Measured properties

- Fe (average over temperature range, calorimetric): Debye temperature (measured) 453 K